## Mn (mean value, about room temperature to 100 C)
Experimental results
heat capacity: 28 J/(mol K)

## SrCO3 (298.15 K)
Experimental results
heat capacity: 82.4 J/(mol K)

## Ni (mean over 15 to 100 C, 288 to 373 K)
Experimental results
heat capacity: 26.62 J/(mol K)

## Ni (298 K)
Experimental results
heat capacity: 25.913 J/(mol K)

## CdO (Fm-3m, rock-salt, 298 K)
Experimental results
heat capacity: 43.6 J/(mol K)

## Cu3Sn (orthorhombic Cu3Ti type)
Experimental results
heat capacity: 101 J/(mol K)

## C (Fd-3m, diamond, 293 K)
Experimental results
heat capacity: 5.9 J/(mol K)

## Pb2Sb2O7 (298.15 K)
Experimental results
heat capacity: 215 J/(mol K)

## SnO2 (cassiterite, 298 K)
Experimental results
heat capacity: 53.22 J/(mol K)

## LiAlO2 (α, 298.15 K)
Experimental results
heat capacity: 67.83 J/(mol K)

## NbN (cubic)
Experimental results
heat capacity: 45 J/(mol K)

## Pt (fcc, 293 K)
Experimental results
heat capacity: 25.9 J/(mol K)